| compound | diffusion prefactor D0 [cm²/s], experimental |
|---|---|
| Cu0.754Pt0.246 (for Cu, 1220 to 1369 K) | 0.53 |
| CuZn (β-brass, effective value, partly ordered, long-range order 0.48-0.79, for Zn, 649 to 723 K) | 78000 |
| GaAs (intrinsic carrier density, Ga-rich, from outdiffusion profiles, for Si) | 9.18e+08 |
| Fe (polycrystal, α, paramagnetic, for Fe) | 4.4 |
| Mg2SiO4 (MgO buffered, for Si, along [100], 1523 to 1793 K) | 6.72e-05 |
| Si (for As) | 5.34 |
| FeO (polycrystal, for Fe, 970 to 1270 K) | 0.118 |
| Th (polycrystal, β, for Co, 1613 to 1898 K) | 0.004 |
| Ca (Im-3m, bcc, for C, 773 to 1073 K) | 0.0027 |
| Fe (Fm-3m, γ, for H, 1188 to 1478 K) | 0.0082 |
| GaAs (F-43m, zincblende, scattered data, for Cr) | 4300 |
| TiO2 (P42/mnm, rutile, for Pb) | 1.6e-06 |